Reported measurements

composition, source, Debye temperature [K]
"Zn (hexagonal, mean characteristic temperature)", measured, 230
"Cd (from liquid-helium-range heat capacity, calorimetric)", measured, 209
"NaCl (Fm-3m, rock salt, Hill average from single-crystal constants, elastic, 297 K)", measured, 305.5
"Mg70Zn30 (amorphous, metallic glass, high-temperature limit, from second moment of generalized frequency distribution, 296 K)", measured, 327
Pt (mostly from low-temperature calorimetry), measured, 240
"InSb (F-43m, sphalerite, equivalent Debye temperature from Cv at T, calorimetric, 273.2 K)", measured, 161
"Ar (solid, fitted to heat capacity near half the Dulong-Petit value, calorimetric)", measured, 85
"Er (calorimetric, 0 K)", measured, 176.9
"InAs (F-43m, zincblende, low-temperature limit, calorimetric)", measured, 251
H (solid), measured, 105
"Cs (Im-3m, bcc, low-temperature limit, calorimetric)", measured, 40
"Co2SiO4 (derived from measured elastic moduli at T, elastic, 300 K)", measured, 551
"TaSi2 (from fit to resistivity curve, along [0001], resistivity)", measured, 366
Ti (hexagonal), measured, 342
Y3Al5O12 (cubic), measured, 754
Ag (fcc), measured, 220